Measured properties

SiO2 (α-quartz (high-temperature form), high-temperature form, at about 573 C transition) by measurement -> density 2.5 g/cm³
NiS (R3m, millerite) by measurement -> density 5.5 g/cm³
Na2SO4 (Fddd, thenardite) by measurement -> density 2.6 g/cm³
Ta3Be2 by measurement -> density 13 g/cm³
NaMnAs (P4/nmm, Cu2Sb type, measured density) by measurement -> density 4.1 g/cm³
NbCoSb (F-43m, polycrystal, half-Heusler, from lattice constant, hot pressed at 1000 C) by measurement -> density 8.9 g/cm³
Pt (cast-hammered, approximate) by measurement -> density 22 g/cm³
NiAsS (gersdorffite, 299 K) by measurement -> density 6 g/cm³
CoBr2 (P-3m1, C6) by measurement -> density 4.8 g/cm³
Na8(AlSiO4)6(SO4) (nosilite) by measurement -> density 2.3 g/cm³
La2(MoO4)3 (tetragonal, 289 K) by measurement -> density 4.8 g/cm³
B (powder, U(iv) (unknown crystal system), quenched from 100-150 kbar and 1500-1200 C) by measurement -> density 2.5 g/cm³
Fe (873 K) by measurement -> density 7.6 g/cm³
KF (carobbiite) by measurement -> density 2.5 g/cm³
K3Co(CN)6 by measurement -> density 1.9 g/cm³
PbSbO2Cl (nadorite) by measurement -> density 7 g/cm³